{"formula": "ZnS (F-43m, zincblende, natural, 0.79 wt% Cd incl. Cu)", "source": "experimental", "density [g/cm³]": 4.009}
{"formula": "H3PO4(MoO3)12 (anhydrous, relative density)", "source": "experimental", "density [g/cm³]": 3.15}
{"formula": "Al6(BO3)5F3 (P63/m, jeremejevite, calculated from X-ray cell)", "source": "experimental", "density [g/cm³]": 3.28}
{"formula": "Mg7Fe4O13(H2O)10 (muskoxite, measured specific gravity)", "source": "experimental", "density [g/cm³]": 3.15}
{"formula": "GaAs (F-43m, zincblende, solid at the melting point, 1511 K)", "source": "experimental", "density [g/cm³]": 5.16}
{"formula": "Zn3Sb2 (specific gravity)", "source": "experimental", "density [g/cm³]": 6.48}
{"formula": "KSH", "source": "experimental", "density [g/cm³]": 1.71}
{"formula": "Ca5(PO4)3F (fluorapatite, natural Durango crystal)", "source": "experimental", "density [g/cm³]": 3.214}
{"formula": "Cr3C2 (298 K)", "source": "experimental", "density [g/cm³]": 6.7}
{"formula": "Cu2SrGeS4 (trigonal, from lattice parameters)", "source": "experimental", "density [g/cm³]": 4.12}
{"formula": "KAu(NO3)4 (P21/c)", "source": "experimental", "density [g/cm³]": 2.97}
{"formula": "CaSO4 (Cmcm, anhydrite, 299 K)", "source": "experimental", "density [g/cm³]": 2.963}
{"formula": "B4C (ceramic, sintered, typical value)", "source": "experimental", "density [g/cm³]": 2.51}
{"formula": "CaMgSi2O6 (diopside, monoclinic)", "source": "experimental", "density [g/cm³]": 3.25}
{"formula": "KNaCO3(H2O)6 (298 K)", "source": "experimental", "density [g/cm³]": 1.634}
{"formula": "Pr", "source": "experimental", "density [g/cm³]": 6.772}
{"formula": "Ir(NH3)5(H2O)Cl3 (288 K)", "source": "experimental", "density [g/cm³]": 2.474}
{"formula": "La (hexagonal)", "source": "experimental", "density [g/cm³]": 6.16}
{"formula": "GdVO3 (perovskite, from unit-cell volume)", "source": "experimental", "density [g/cm³]": 7.41}
{"formula": "SiO2 (quartz, specific gravity of mineral)", "source": "experimental", "density [g/cm³]": 2.6}
{"formula": "CaTiSiO5 (sphene, specific gravity of mineral)", "source": "experimental", "density [g/cm³]": 3.5}
{"formula": "BiOCl (P4/nmm, bismoclite, from X-ray cell)", "source": "experimental", "density [g/cm³]": 7.752}
{"formula": "SiO2 (amorphous, fused silica, neutron irradiated, 1.71e19 n/cm2)", "source": "experimental", "density [g/cm³]": 2.24}
{"formula": "ZnS (zinc blende)", "source": "experimental", "density [g/cm³]": 4.1}